Experiment gives Mn (enthalpy of atomisation) a cohesive energy of 279 kJ/mol.

Experiments find that Pd (enthalpy of atomization) has a cohesive energy of 390 kJ/mol.

Experiments find that Na (enthalpy of atomization) has a cohesive energy of 107 kJ/mol.

Experiments find that U (enthalpy of atomisation at 298.15 K, 298.15 K) has a cohesive energy of 535.6 kJ/mol.

Experiments find that Cd (enthalpy of atomization at 298 K, 298 K) has a cohesive energy of 112 kJ/mol.

Experiment gives Tl (atomisation enthalpy at 298 K, from standard state, 298 K) a cohesive energy of 179.9 kJ/mol.

Experiments find that Rh (standard enthalpy of atomisation, not 0 K) has a cohesive energy of 556.9 kJ/mol.

Experiments find that Ge (Fd-3m, diamond, heat of sublimation) has a cohesive energy of 374.5 kJ/mol.

Experiments find that Cu (fcc, enthalpy of formation of monatomic gas) has a cohesive energy of 337 kJ/mol.

Experiments find that GaSb (F-43m, zincblende, heat of atomization at 298 K, from thermochemical data, 298 K) has a cohesive energy of 584 kJ/mol.

Experiment gives Bi2S3 (enthalpy of atomisation at 298 K, 298.15 K) a cohesive energy of 1393.7 kJ/mol.

Experiment gives Na (atomisation enthalpy at 298 K, from the element's standard state, 298 K) a cohesive energy of 107.8 kJ/mol.